{"formula": "MgO (periclase, from Mg diffusion, extrinsic vacancies assumed, for Mg)", "source": "measured", "vacancy migration energy [eV]": 2.76}
{"formula": "NaF (Fm-3m, rock salt, for Na)", "source": "measured", "vacancy migration energy [eV]": 0.9}
{"formula": "Ta (bcc, for Ta)", "source": "measured", "vacancy migration energy [eV]": 0.7}
{"formula": "SrBi2Ta2O9 (relaxation activation energy, for O)", "source": "measured", "vacancy migration energy [eV]": 0.97}
{"formula": "KBr (cation vacancy, for K)", "source": "measured", "vacancy migration energy [eV]": 0.66}
{"formula": "NaBr (for Na, 763 to 1003 K)", "source": "measured", "vacancy migration energy [eV]": 0.8}
{"formula": "KI (cation migration, for K)", "source": "measured", "vacancy migration energy [eV]": 0.72}
{"formula": "Al (single vacancy)", "source": "measured", "vacancy migration energy [eV]": 0.58}
{"formula": "Al (Fm-3m, fcc)", "source": "measured", "vacancy migration energy [eV]": 0.56}
{"formula": "PbTe (Te-rich p-type, singly charged Pb vacancy, for Pb)", "source": "measured", "vacancy migration energy [eV]": 0.62}
{"formula": "LiF (free vacancy, for Li)", "source": "measured", "vacancy migration energy [eV]": 0.75}
{"formula": "KF (for F)", "source": "measured", "vacancy migration energy [eV]": 1.35}